Measured properties

Experiments find that Fe3(AsO4)2(OH)3(H2O)5 (P-43m, at 589 nm, pharmacosiderite, n or nY, pale yellow natural crystal) has a refractive index of 1.687.

Experiments find that RbIn(SO4)2(H2O)12 (at 718 nm, alum, relative to air, 276 to 286 K) has a refractive index of 1.4594.

Experiment gives LiAlPO4F (P-1, at 589 nm, amblygonite, middle principal value) a refractive index of 1.6.

Experiment gives MgF2 (at 540 nm, Irtran 1) a refractive index of 1.38.

Experiment gives Ca3B6O6(OH)12(H2O)2 (at 589 nm, nifontovite, single value) a refractive index of 1.578.

Experiments find that Au (at 8000 nm) has a refractive index of 7.78.

Experiment gives ZnAs2O4 (at 589 nm, leiteite, greatest principal value) a refractive index of 1.98.

Experiment gives Y3Al5O12 (at 1064.2 nm, garnet, 298 K) a refractive index of 1.8152.

Experiment gives CaSO4(H2O)2 (at 671 nm, gypsum, middle principal value, 378 K) a refractive index of 1.5158.

Experiments find that H2Ca4Mg(AsO4)4(H2O)12 (at 589 nm, picropharmacolite, middle principal value) has a refractive index of 1.571.

Experiments find that H3BO3 (at 589 nm, triclinic, least principal value, 298 K) has a refractive index of 1.337.

Experiment gives PbMn3Al4(CO3)4(SO4)O5(H2O)5 (at 589 nm, nasledovite, greatest principal value) a refractive index of 1.591.

Experiments find that CaMgSi2O6 (at 589 nm, diopside, birefringent, single value) has a refractive index of 1.69.

Experiment gives NaNO3 (at 589 nm, soda-niter, in the basal plane) a refractive index of 1.5874.

Experiments find that Mn2SiO4 (at 589 nm, tephroite, greatest principal value) has a refractive index of 1.825.

Experiment gives Ca10(PO4)6CO3(H2O) (at 589 nm, in the basal plane) a refractive index of 1.603.

Experiment gives Na2ZrSi3O9(H2O)2 (at 589 nm, catapleite, monoclinic, greatest principal value) a refractive index of 1.6269.

Experiments find that TiO2 (P42/mnm, at 589 nm, rutile, in the basal plane) has a refractive index of 2.603.

Experiments find that FeSO4(OH)(H2O)2 (at 589 nm, butlerite, greatest principal value) has a refractive index of 1.749.

Experiments find that NaNO3 (at 589 nm, soda niter, along c) has a refractive index of 1.336.

Experiments find that Na2SO4 (at 589 nm, middle principal value) has a refractive index of 1.473.

Experiments find that LiTaO3 (at 1000 nm, along c) has a refractive index of 2.143.

Experiment gives Mg16Fe4(SiO4)10 (at 589 nm, olivine, greatest principal value) a refractive index of 1.712.

Experiments find that HgS (at 671 nm, cinnabar, along c) has a refractive index of 3.142.

Experiments find that NaMgF3 (at 589 nm, orthorhombic perovskite (neighborite)) has a refractive index of 1.364.

Experiments find that SiO2 (amorphous, film, average over films 140-2000 A thick, plasma-grown on polysilicon at 400 C, near-stoichiometric) has a refractive index of 1.45.

Experiment gives MgSO4(H2O)5 (at 589 nm, pentahydrite, greatest principal value) a refractive index of 1.493.

Experiments find that SiO2 (at 589 nm, tridymite, least principal value) has a refractive index of 1.473.

Experiments find that CaHAsO4(H2O) (Pbcn, at 589 nm, haidingerite, least principal value) has a refractive index of 1.59.

Experiment gives Y3Al5O12 (at 1060 nm) a refractive index of 1.815.

Experiment gives Ni3(AsO4)2(H2O)8 (at 589 nm, annabergite, mineral) a refractive index of 1.68.

Experiments find that NaClO4 (at 589 nm, greatest principal value, 298 K) has a refractive index of 1.4731.